Values from experiment

compound & method & refractive index \\
\hline
Al2(PO4)(OH)F2(H2O)7 (Fddd, at 589 nm, fluellite, least principal value) & experiment & 1.5 \\
MgSiO3 (at 589 nm, enstatite, average for natural mineral, middle principal value) & experiment & 1.7 \\
InP (at 1060 nm, cubic (-43m)) & experiment & 3.3 \\
KPb26Ag9Cu24Cl62(OH)48 (at 589 nm, boleite, in the basal plane) & experiment & 2 \\
Ca3SiO5 (at 589 nm, triclinic, greatest principal value) & experiment & 1.7 \\
LiNbO3 (at 1064 nm, congruent melting composition, along c) & experiment & 2.2 \\
InP (at 826.6 nm) & experiment & 3.5 \\
LiNb0.03Ta0.97O3 (at 1060 nm, in the basal plane, 293 K) & experiment & 2.1 \\
ZnO (film, at 633 nm, sputtered on glass, oriented crystallites) & experiment & 2 \\
Ca2P2O7 (at 589 nm, α, middle principal value) & experiment & 1.6 \\
CeO2 (film, at 550 nm, substrate at 50 C) & experiment & 2.2 \\
Na2Cu(SO4)2(H2O)2 (at 589 nm, kroehnkite, greatest principal value) & experiment & 1.6 \\
Zn(OH)2 (at 589 nm, least principal value) & experiment & 1.6 \\
C (Fd-3m, at 2500 nm, diamond, Type IIa) & experiment & 2.4 \\
TlCr(SO4)2(H2O)12 (at 431 nm, alum, 282 to 298 K) & experiment & 1.5 \\
KH2PO4 (at 656 nm, -42m, in the basal plane) & experiment & 1.5 \\
Na3PO4(H2O)12 (least principal value) & experiment & 1.4 \\
SiO2 (amorphous, fused silica, visible) & experiment & 1.5 \\
Al2O3 (R-3c, at 99206 nm, sapphire, along c) & experiment & 3.5 \\
LiF (Fm-3m, at 656 nm, rock-salt) & experiment & 1.4 \\
LiB3O5 (at 400 nm, least principal value) & experiment & 1.6 \\
SnO2 (P42/mnm, at 589 nm, cassiterite, in the basal plane) & experiment & 2 \\
SiO2 (at 589 nm, coesite, greatest principal value) & experiment & 1.6 \\
TlCl (at 750 nm, 298 K) & experiment & 2.2 \\